Reported measurements

When WC (50 mN load) is measured, the nanoindentation hardness is 39.8 GPa.
When BN (P63/mmc, film, hexagonal, sputtered 600 nm coating on steel, 55 nm indentation depth) is measured, the nanoindentation hardness is 3.42 GPa.
When Al2O3 (amorphous, film, barrier-type anodic film, 490 nm thick, on Al) is measured, the nanoindentation hardness is 7 GPa.
Researchers measured SiO2 (amorphous, film, RF sputtered at 0.27 Pa on float glass, compressively stressed) and found that its nanoindentation hardness is 8.5 GPa.
Researchers measured AuSn (P63/mmc) and found that its nanoindentation hardness is 1.1 GPa.
Researchers measured TiO2 (film, deposited in vacuum, 1e-6 mbar) and found that its nanoindentation hardness is 9.1 GPa.
When TiN (Fm-3m, film, NaCl type) is measured, the nanoindentation hardness is 24 GPa.
When Ce0.45Nd0.45Fe3.5Co0.5Sb12 (Im-3, skutterudite, p-type) is measured, the nanoindentation hardness is 5.6 GPa.
Researchers measured Cr2AlC (film, cold-sprayed coating) and found that its nanoindentation hardness is 11.3 GPa.
When TiNi (unimplanted, at 150 nm depth) is measured, the nanoindentation hardness is 2.13 GPa.
When Al2O3 (amorphous, film, 786 nm thick evaporated film, 2 mN load) is measured, the nanoindentation hardness is 9.34 GPa.
Researchers measured C (amorphous, film, diamond-like carbon, sputtered at 500 C, 400 W, on Al) and found that its nanoindentation hardness is 20.1 GPa.
When CrN (Fm-3m, film, NaCl type, nanocrystalline vacuum-arc coating, contains X-ray amorphous phase) is measured, the nanoindentation hardness is 20 GPa.
When Fe2B (tetragonal) is measured, the nanoindentation hardness is 19.04 GPa.
Researchers measured Si (float-zone, doped with 2e15 cm-3 nitrogen, 298 K) and found that its nanoindentation hardness is 8.2 GPa.
Researchers measured TaN (film, 800 nm sputtered coating on stainless steel, nominal composition) and found that its nanoindentation hardness is 10 GPa.
When Si (substrate wafer) is measured, the nanoindentation hardness is 9.9 GPa.
Researchers measured Mo2BC (film, magnetron sputtered) and found that its nanoindentation hardness is 29 GPa.
Researchers measured Al0.34Cr0.22Nb0.11Si0.11Ti0.22N (film) and found that its nanoindentation hardness is 36 GPa.
When TiNi (unimplanted, at 50 nm depth) is measured, the nanoindentation hardness is 2.74 GPa.
Researchers measured Ni (film, electrodeposited, 19.8 nm grains) and found that its nanoindentation hardness is 4.3 GPa.
When Bi2Te2.7Se0.3 (polycrystal, spark plasma sintered, 20 mN load, mean of array) is measured, the nanoindentation hardness is 1.3 GPa.
Researchers measured TaON (film, 1500 nm sputtered coating on stainless steel, nominal composition) and found that its nanoindentation hardness is 13.3 GPa.
Researchers measured ZrN (film, fcc, sputtered film about 2 um thick, 298 K) and found that its nanoindentation hardness is 26.4 GPa.